Measured properties

## CaAl2Si6O16(H2O)5 (epistilbite)
Measured results
density: 2.2 g/cm³